As measured, Pd ((111) face, clean metal) is found to have a work function of 5.95 eV.

As measured, Pt (approximate value) is found to have a work function of 5.65 eV.

As measured, Cu (approximate) is found to have a work function of 4.5 eV.

As measured, K (mean of literature values) is found to have a work function of 2.25 eV.

Au ((111) face) was studied experimentally, and its work function equals 5.4 eV.

Pd (mean of several measurements) was studied experimentally, and its work function equals 4.98 eV.

Al (mean of literature values) was studied experimentally, and its work function equals 4.25 eV.

As measured, Au (film, cleaned by Ar ion bombardment) is found to have a work function of 5.4 eV.

As measured, CuO (film, polycrystalline thin film) is found to have a work function of 5.9 eV.

PrB6 (effective Richardson value) was studied experimentally, and its work function equals 3.12 eV.

As measured, MgO (effective work function at T, 1400 K) is found to have a work function of 4.4 eV.

As measured, Tb is found to have a work function of 3.05 eV.

As measured, Ni ((111) face) is found to have a work function of 5.3 eV.

As measured, Bi2S3 is found to have a work function of 5.3 eV.

As measured, Tl is found to have a work function of 4.09 eV.

VSi2 (298 K) was studied experimentally, and its work function equals 3.2 eV.

VB2 (Richardson work function) was studied experimentally, and its work function equals 3.95 eV.

Ag (Fm-3m, (111) face, fcc) was studied experimentally, and its work function equals 4.72 eV.

Pt ((331) face) was studied experimentally, and its work function equals 5.12 eV.

W (bcc) was studied experimentally, and its work function equals 4.53 eV.

Pd (value at 0 K) was studied experimentally, and its work function equals 4.99 eV.

As measured, Cu (clean metal electrode) is found to have a work function of 4.65 eV.

As measured, Ca is found to have a work function of 3.09 eV.

Pd (fcc) was studied experimentally, and its work function equals 4.95 eV.

Rb was studied experimentally, and its work function equals 2.12 eV.

As measured, NiO ((100) face, polished and annealed) is found to have a work function of 4.4 eV.

As measured, Cr is found to have a work function of 4.47 eV.

SnO2 was studied experimentally, and its work function equals 4.53 eV.

Al (fcc) was studied experimentally, and its work function equals 4.19 eV.

As measured, Th (Fm-3m, fcc (α-Th)) is found to have a work function of 3.4 eV.

Ni (Richardson constant phi_0, extrapolated to 0 K) was studied experimentally, and its work function equals 5 eV.

Lu2O3 (film, coating on metal, extrapolated to 0 K from linear high-temperature fit) was studied experimentally, and its work function equals 2.3 eV.